formula, source, elastic constant C44 [GPa]
"CsBr (adiabatic, 77 K)", measured, 9.72
"RbF (Fm-3m, rocksalt, low-temperature limit)", measured, 9.6
Si (line source at 22.5 deg), measured, 80
"KCl (Fm-3m, rock salt)", measured, 6.41
Mn2SiO4 (700 K), measured, 41.5
"CsCl (Pm-3m, CsCl type, 298 K)", measured, 8
"MgO (Fm-3m, periclase)", measured, 156
"H2O (hexagonal ice, 270 K)", measured, 2.96